Reported measurements

[experimental] PON (powder, cristobalite type): unit cell = a = 4.627 Å, c = 7.004 Å
[experimental] YBa2Cu3O6.98 (orthorhombic I): unit cell = a = 3.82 Å
[experimental] Li2Sb (P-62c, Mg2Ga type): unit cell = a = 7.946 Å, c = 6.527 Å
[experimental] Pb5Bi4S11 (bursaite): unit cell = a = 13.42 Å, b = 20.37 Å, c = 4.12 Å
[experimental] PdS (P42/m, PdS type): unit cell = a = 6.44 Å, c = 6.64 Å
[experimental] LiGaO2(H2O)8 (P3c1): unit cell = a = 6.804 Å, c = 25.6 Å
[experimental] PdSb (P63/mmc, B8_1 (NiAs type)): unit cell = a = 4.078 Å, c = 5.592 Å
[experimental] FeS2 (Pa-3, pyrite): unit cell = a = 5.44 Å